Laboratory data

SnBr4 (relative to α-Sn, for Sn) by measurement -> isomer shift -1 mm/s